Reported measurements

Nb0.6Ti0.4 (interdiffusion, from smoothed plot against composition, for Nb, 1273 to 1863 K) was studied experimentally, and its diffusion prefactor D0 equals 0.0032 cm²/s.

As measured, Pr (polycrystal, β, for Ag, 1085 to 1195 K) is found to have a diffusion prefactor D0 of 0.032 cm²/s.